ZnCl2 (atomisation enthalpy at 298 K, 298 K) by measurement -> cohesive energy 789.14 kJ/mol
Sb (sublimation enthalpy to atoms at 298 K, 298 K) by measurement -> cohesive energy 264.4 kJ/mol
W (enthalpy at 298 K, per formula unit, 298.15 K) by measurement -> cohesive energy 849.4 kJ/mol
Rh (Fm-3m, fcc) by measurement -> cohesive energy 554 kJ/mol
Ca (atomisation enthalpy at 298 K, 298 K) by measurement -> cohesive energy 178.2 kJ/mol
Ni (enthalpy of atomization at 298 K, 298 K) by measurement -> cohesive energy 426.8 kJ/mol
V (heat of atomization) by measurement -> cohesive energy 515 kJ/mol
SiC (F-43m, 3C, enthalpy of atomisation from thermochemical data, 298 K) by measurement -> cohesive energy 1239.9 kJ/mol
Ga (enthalpy of atomisation at 298 K, not 0 K, 298 K) by measurement -> cohesive energy 273.6 kJ/mol
Pd (atomisation enthalpy at 298 K, from standard state, 298 K) by measurement -> cohesive energy 380.7 kJ/mol
Fe (bcc, enthalpy of atomisation at 298 K, 298 K) by measurement -> cohesive energy 417 kJ/mol
Al (standard atomization enthalpy) by measurement -> cohesive energy 314 kJ/mol
S (sublimation enthalpy to gaseous atoms) by measurement -> cohesive energy 277 kJ/mol
Ru (P63/mmc, hcp, enthalpy of sublimation) by measurement -> cohesive energy 649.6 kJ/mol
Ca (standard sublimation enthalpy) by measurement -> cohesive energy 176 kJ/mol
K (standard enthalpy of vaporization to monatomic gas at 298 K, 298 K) by measurement -> cohesive energy 89 kJ/mol